For PbGeS3, $E_g$ = 2.57 eV. The bandgap in Ga4Pb4GeS12 amounts to about 2.35 eV.